Values from experiment

By experiment, one obtains for NaNO2 (at 576.2 nm, middle principal value) a refractive index of 1.4125.
By experiment, one obtains for AgCl (at 4000 nm) a refractive index of 2.
By experiment, one obtains for ZrO2 (film, at 550 nm, evaporated film, mean of prebaked and postbaked, not fully dense) a refractive index of 2.037.
By experiment, one obtains for K0.95Li0.05Ta0.48Nb0.52O3 (at 633 nm, tetragonal, in the basal plane, 298 K) a refractive index of 2.2505.